Researchers measured RbHSO4 and found that its ferroelectric Curie temperature is -9.4 °C. Researchers measured KNbO3 (cubic-tetragonal transition) and found that its ferroelectric Curie temperature is 410 °C. When (K0.5Na0.5NbO3)0.995(CaTiO3)0.005 (ceramic, approximate) is measured, the ferroelectric Curie temperature is 397 °C. When Ba0.05Sr0.95TiO3 (ceramic) is measured, the ferroelectric Curie temperature is -232 °C. Researchers measured PbZr0.57Ti0.43O3 (ceramic, sintered in air) and found that its ferroelectric Curie temperature is 381 °C. When LiNbO3 (Li-deficient) is measured, the ferroelectric Curie temperature is 1150 °C. When Pb0.94La0.06(Zr0.65Ti0.35)0.985O3 (ceramic, PLZT 6/65/35) is measured, the ferroelectric Curie temperature is 240 °C. Researchers measured K0.399Na0.551Li0.05Nb0.95Sb0.05O3 (ceramic, perovskite) and found that its ferroelectric Curie temperature is 364 °C.